{"formula": "Pb2GeS4 (β, cubic)", "source": "lab-measured", "unit cell": "a = 14.096 Å"}
{"formula": "NbC0.89 (fcc)", "source": "lab-measured", "unit cell": "a = 4.459 Å"}